Values from experiment

composition	formation enthalpy (lab-measured) [kcal/mol]
CaAl2Si2O8 (anorthite, 298 K)	-1009.3
Mg2SiO4 (298.15 K)	-520.02
ZnO (powder, inactive oxide, BET 0.5 m2/g, 298 K)	-83.17
Na2SiO3 (298 K)	-383.91